compound	Young's modulus (measured) [GPa]
Nb	108
Ni (773 K)	162
TiAl (L10)	175
Cu (polycrystal, 300 K)	122
Cu0.706Zn0.294 (polycrystal, rolled 70/30 brass)	100
Pt (Fm-3m, fcc, 293 K)	173
SiC (ceramic, dense single-phase, 298 K)	492
Be (wire)	310
Ag (polycrystal, annealed, 298 K)	76
Cu (fcc, along [100])	66.7
Al2O3 (ceramic, Lucalox, 0.7% porosity, 50 um grains)	392
Si3N4 (ceramic, sintered with oxide additives)	300
Pt	169.66
KF	41
Be (representative value)	280
(Y2O3)0.08(ZrO2)0.92 (ceramic, 298 K)	221